Values from experiment

composition & method & elastic constant C11 [GPa] \\
\hline
RbCl (Fm-3m, NaCl type, 298 K) & experiment & 37 \\
KCl (Fm-3m, NaCl structure, adiabatic, 973 K) & experiment & 20 \\
Fe (α, adiabatic, 298 K) & experiment & 230 \\
Al2O3 (sapphire) & experiment & 496 \\
HgTe (F-43m, zincblende, 300 K) & experiment & 51 \\
Ge (Fd-3m, diamond structure) & experiment & 129 \\
SrO (160 K) & experiment & 176 \\
SiO2 (α quartz, constant electric field, 298 K) & experiment & 86 \\
CaF2 (fluorspar, 298 K) & experiment & 165 \\
GaN (P63mc, wurtzite, GaN substrate) & experiment & 373 \\
La (fcc, metastable fcc phase, 298 K) & experiment & 34 \\
Hf (P63/mmc, hcp, 298 K) & experiment & 181 \\